Task: give the experimental result for CdTe (F-43m, zincblende, 4 K).
Answer: density 5.87 g/cm³

Task: give the experimental result for Np (one allotrope, not named, 293 K).
Answer: density 20.45 g/cm³

Task: give the experimental result for Ca10(PO4)6ClF (hexagonal).
Answer: density 3.14 g/cm³

Task: give the experimental result for KMgF3 (Pm-3m, perovskite, 293 K).
Answer: density 3.15 g/cm³

Q: What density has been measured for Cu2SO3(H2O) (288 K)?
A: 3.83 g/cm³.

Task: give the experimental result for Rh (face-centered cubic, 293 K).
Answer: density 12.41 g/cm³

Q: What density has been measured for SrCO3 (Pnma, strontianite, specific gravity of mineral)?
A: 3.78 g/cm³.

Q: What density has been measured for Ag (given as specific gravity)?
A: 10.52 g/cm³.

Task: give the experimental result for Zn3Fe2(SeO3)6 (monoclinic, calculated from X-ray cell).
Answer: density 4.46 g/cm³

Task: give the experimental result for Ag2S (argentite, printed as specific gravity).
Answer: density 7.1 g/cm³

Task: give the experimental result for Cu2.1Fe0.9SnSe4 (tetragonal, calculated from X-ray cell).
Answer: density 5.6 g/cm³

Q: What density has been measured for Ca(ClO4)2 (298 K)?
A: 2.65 g/cm³.

Q: What density has been measured for Mg2GeO4 (spinel, 298 K)?
A: 4.389 g/cm³.

Q: What density has been measured for Be3Al2Si6O18 (beryl (aquamarine), natural gem)?
A: 2.72 g/cm³.

Q: What density has been measured for Gd (P63/mmc, hcp)?
A: 7.948 g/cm³.

Task: give the experimental result for Ce4O4Se3 (X-ray density).
Answer: density 6.42 g/cm³

Task: give the experimental result for Na2AuGe (Immm, orthorhombic, directly measured density).
Answer: density 6.35 g/cm³

Q: What density has been measured for Fe2(SO4)3 (orthorhombic, 298 K)?
A: 3.1 g/cm³.

Q: What density has been measured for Ni (film, electroplated, over 99% Ni)?
A: 8.9 g/cm³.

Q: What density has been measured for Tl4SiSe4 (monoclinic, X-ray density)?
A: 7.41 g/cm³.

Q: What density has been measured for NaAlSiO4 (high carnegieite, cubic, 1023 K)?
A: 2.401 g/cm³.

Task: give the experimental result for Pb(UO2)(V2O7) (P21/c).
Answer: density 5.82 g/cm³

Q: What density has been measured for V5Si3 (specific gravity)?
A: 5.27 g/cm³.

Q: What density has been measured for FeAl2(SO4)4(H2O)22 (P2/m, halotrichite, measured specific gravity)?
A: 1.89 g/cm³.